Experimental results

Task: give the experimental result for CuBr (four-coordinate structure, for Cu-Br).
Answer: bond length 2.46 Å

Task: give the experimental result for MnBi (P63/mmc, NiAs type, for Mn-Bi).
Answer: bond length 2.91 Å